Values from experiment

Eu5Sn3S12 (orthorhombic) | measured | unit cell a = 3.908 Å, b = 20.115 Å, c = 11.451 Å
Al2FeO4 (cubic) | measured | unit cell a = 8.152 Å